Values from experiment

## Sc2(SO4)3 (R-3, powder, rhombohedral, hexagonal axes)
Measured results
unit cell: a = 8.67 Å

## Ni2P (as-cast multiphase sample, about 0.2 at.% Sn)
Measured results
unit cell: a = 5.866 Å

## LaRu4Sb12 (Im-3, filled skutterudite, Sb flux grown)
Measured results
unit cell: a = 9.274 Å

## Cu2GeS3 (α, tetragonal)
Measured results
unit cell: c = 5.205 Å

## Sr3Fe1.4Co0.6O7 (I4/mmm, ceramic, n = 2 Ruddlesden-Popper, oxygen-deficient (7-delta), in air, 298 K)
Measured results
unit cell: a = 3.854 Å, c = 20.148 Å

## CdLu2S4 (Fd-3m, spinel)
Measured results
unit cell: a = 11 Å

## HgS (α (cinnabar))
Measured results
unit cell: c = 9.504 Å

## LaMn7O12 (monoclinic perovskite-like)
Measured results
unit cell: a = 7.516 Å, b = 7.376 Å, c = 7.516 Å

## SrB6 (Pm-3m, CaB6 type, 300 K)
Measured results
unit cell: a = 4.198 Å

## YFe2B2 (I4/mmm, CeAl2Ga2 type)
Measured results
unit cell: a = 3.546 Å, c = 9.555 Å

## Mg3Nd (Fm-3m, BiF3 type)
Measured results
unit cell: a = 7.397 Å

## TiN (Fm-3m, rock salt)
Measured results
unit cell: a = 4.246 Å

## Cr0.47S0.53 (P63/mmc, NiAs type)
Measured results
unit cell: a = 3.448 Å, c = 5.754 Å

## Sr1.94Eu0.06IrO4 (I41/acd, powder, tetragonal)
Measured results
unit cell: a = 5.496 Å, c = 25.81 Å

## Nd(Co0.78Fe0.22)9Si2 (I41/amd, polycrystal, BaCd11-derived tetragonal, along c)
Measured results
unit cell: c = 6.365 Å

## TlPd3O4 (Fm-3m, cubic)
Measured results
unit cell: a = 9.596 Å

## Tb5Rh6Sn16 (Tb5Rh6Sn16 type)
Measured results
unit cell: a = 13.774 Å

## DyNi4In (F-43m, MgCu4Sn type)
Measured results
unit cell: a = 7.012 Å

## As
Measured results
unit cell: a = 3.768 Å, c = 10.574 Å

## PbTe (cF8)
Measured results
unit cell: a = 6.45 Å

## Pr (β, cI2, above 821 °C)
Measured results
unit cell: a = 4.13 Å

## CuY (Pm-3m, CsCl type)
Measured results
unit cell: a = 3.477 Å

## AgGaS2 (I-42d, powder, chalcopyrite, 667 K)
Measured results
unit cell: a = 5.779 Å, c = 10.258 Å

## GdCl3(H2O)6 (298 K)
Measured results
unit cell: b = 6.53 Å

## LiOH (P4/nmm, tetragonal)
Measured results
unit cell: a = 3.549 Å, c = 4.334 Å

## SmCu4Al (P6/mmm, CaCu5 type)
Measured results
unit cell: a = 5.126 Å, c = 4.168 Å

## Eu3O4Br (orthorhombic)
Measured results
unit cell: a = 11.986 Å, b = 11.854 Å, c = 4.124 Å

## CaAl4O7 (monoclinic)
Measured results
unit cell: a = 12.82 Å, b = 8.84 Å, c = 5.42 Å

## CuSO4 (chalcocyanite)
Measured results
unit cell: a = 8.409 Å, b = 6.709 Å, c = 4.833 Å

## CeOF (Fm-3m, cubic, fluorite-like)
Measured results
unit cell: a = 5.703 Å

## Fe2N (ε, at the N-rich phase boundary)
Measured results
unit cell: a = 4.79 Å, c = 4.42 Å

## MoO3 (hexagonal)
Measured results
unit cell: a = 10.531 Å, c = 14.876 Å